{"formula": "Ho (hcp)", "source": "lab-measured", "melting point [°C]": 1461}
{"formula": "Ca9YbF21", "source": "lab-measured", "melting point [°C]": 1420}
{"formula": "TiB2", "source": "lab-measured", "melting point [°C]": 3230}
{"formula": "Li2UCl6", "source": "lab-measured", "melting point [°C]": 430}
{"formula": "Fe (δ bcc)", "source": "lab-measured", "melting point [°C]": 1538}
{"formula": "ZrB2", "source": "lab-measured", "melting point [°C]": 3265}
{"formula": "Li2In2SiS6 (monoclinic)", "source": "lab-measured", "melting point [°C]": 858}
{"formula": "In2Se (incongruent)", "source": "lab-measured", "melting point [°C]": 540}
{"formula": "MoO3 (approximate value)", "source": "lab-measured", "melting point [°C]": 800}
{"formula": "Y2Si2O7 (P21/c, ceramic, γ)", "source": "lab-measured", "melting point [°C]": 1775}
{"formula": "MnB2", "source": "lab-measured", "melting point [°C]": 1968}
{"formula": "Lu2Si2O7 (Ce-doped)", "source": "lab-measured", "melting point [°C]": 1900}
{"formula": "Na3IrBr6(H2O)12", "source": "lab-measured", "melting point [°C]": 100}
{"formula": "W0.75Re0.25", "source": "lab-measured", "melting point [°C]": 3050}
{"formula": "K (Im-3m, bcc)", "source": "lab-measured", "melting point [°C]": 63.25}
{"formula": "RbAlBr4 (congruent)", "source": "lab-measured", "melting point [°C]": 285}
{"formula": "Cd8Ag5 (incongruent)", "source": "lab-measured", "melting point [°C]": 640}
{"formula": "Al (99.996% pure)", "source": "lab-measured", "melting point [°C]": 660.2}
{"formula": "CsTaCl6", "source": "lab-measured", "melting point [°C]": 540}
{"formula": "PbF2", "source": "lab-measured", "melting point [°C]": 830}
{"formula": "Ag (nitrogen gas thermometer scale)", "source": "lab-measured", "melting point [°C]": 960}
{"formula": "UBr3I", "source": "lab-measured", "melting point [°C]": 478}
{"formula": "Ni (coarsely rounded value)", "source": "lab-measured", "melting point [°C]": 1450}
{"formula": "Al2O3 (polycrystal, α, continuous fibre, >99% pure, nominal)", "source": "lab-measured", "melting point [°C]": 2045}
{"formula": "MoB", "source": "lab-measured", "melting point [°C]": 2600}
{"formula": "WO3 (triclinic)", "source": "lab-measured", "melting point [°C]": 1470}
{"formula": "Au0.829Pd0.171", "source": "lab-measured", "melting point [°C]": 1265}
{"formula": "Ca3MgSi2O8 (merwinite)", "source": "lab-measured", "melting point [°C]": 1598}
{"formula": "Ti5Si4 (incongruent (peritectic))", "source": "lab-measured", "melting point [°C]": 1920}
{"formula": "Fe2O3 (R-3c, hematite)", "source": "lab-measured", "melting point [°C]": 1565}
{"formula": "Pd3Pb", "source": "lab-measured", "melting point [°C]": 1220}
{"formula": "CrSi (incongruent)", "source": "lab-measured", "melting point [°C]": 1413}